By experiment, one obtains for LiF (for Li-F, 1023 K) a bond length of 2.069 Å. Measurements on La2(SO4)3(H2O)9 (P63/m, La(1)-O(1), twelve-coordinate La site, for La-O) yield a bond length of 2.591 Å. By experiment, one obtains for TlBa2CuO5 (P4/mmm, primitive tetragonal 1-Tl(n=1), in-plane Cu-O, for Cu-O) a bond length of 1.93 Å. By experiment, one obtains for CoGe (mC16, for Ge-Ge) a bond length of 2.74 Å. By experiment, one obtains for Dy2(Pt(CN)4)3(H2O)21 (intrachain Pt-Pt spacing, for Pt-Pt) a bond length of 3.18 Å. Measurements on CuCl2(H2O)2 (eriochalcite, square-planar bond, for Cu-Cl) yield a bond length of 2.28 Å. Measurements on PdF2 (P42/mnm, powder, rutile, two longer bonds of octahedron, for Pd-F) yield a bond length of 2.171 Å. Measurements on Ba (for Ba-Ba) yield a bond length of 4.348 Å. Measurements on AlN (F-43m, zincblende, for Al-N) yield a bond length of 1.9 Å. Measurements on CuCl (F-43m, zincblende, for Cu-Cl) yield a bond length of 2.36 Å. Measurements on TiCl3 (P63/mcm, β, for Ti-Cl) yield a bond length of 2.45 Å. By experiment, one obtains for Cs2Au2Cl6 (in [AuCl4]- unit, Au(III), for Au-Cl) a bond length of 2.295 Å. Measurements on Be(NH2)2 (tetrahedral metal coordination, for Be-N) yield a bond length of 1.746 Å. Measurements on Sn (tetrahedrally bonded form, for Sn-Sn) yield a bond length of 2.79 Å. Measurements on FeS (mean M-X distance, for Fe-S, 293 K) yield a bond length of 2.505 Å. Measurements on Pu (δ′ (body-centered tetragonal), for Pu-Pu) yield a bond length of 3.249 Å. By experiment, one obtains for La (hexagonal ABAC, for La-La, 298 K) a bond length of 3.73 Å. By experiment, one obtains for Ni(NH3)4(NO2)2 (mean metal-ammonia distance, for Ni-N) a bond length of 2.07 Å. By experiment, one obtains for Cu2OCl2 (Fddd, for Cu-Cl) a bond length of 2.29 Å. By experiment, one obtains for Mo6Cl12 (terminal Cl, for Mo-Cl) a bond length of 2.5 Å. Measurements on SeCl3AlCl4 (short bond, one of three, for Se-Cl) yield a bond length of 2.13 Å. Measurements on Sm2O3 (Ia-3, Tl2O3 type, for Sm-O) yield a bond length of 2.31 Å. By experiment, one obtains for BaFe4Sb12 (Im-3, filled skutterudite, for Ba-Sb) a bond length of 3.46 Å. Measurements on Cs2MoOS3 (Pnma, for Mo-O) yield a bond length of 1.785 Å. By experiment, one obtains for BN (cubic, four-coordinate structure, for B-N) a bond length of 1.56 Å. By experiment, one obtains for TiO2 (P42/mnm, rutile, for Ti-O) a bond length of 1.949 Å. Measurements on Cu2P4O12 (short equatorial bonds of elongated CuO6 octahedron, for Cu-O) yield a bond length of 1.95 Å. By experiment, one obtains for S2Br2 (oS16, molecular solid, for S-S) a bond length of 1.95 Å. Measurements on BaCuSi2O6 (four square planar bonds, for Cu-O) yield a bond length of 1.926 Å. By experiment, one obtains for (NH4)2Cu(SO4)2(H2O)6 (water H2O(7), second H, riding-motion corrected, for O-H) a bond length of 0.983 Å. Measurements on KMg3AlSi3O10(OH)2 (phlogopite, mean, octahedral M2 site, for Mg-O) yield a bond length of 2.07 Å. By experiment, one obtains for Fe3(SO4)4(H2O)14 (P-1, roemerite, S(1)-O(2), for S-O) a bond length of 1.486 Å.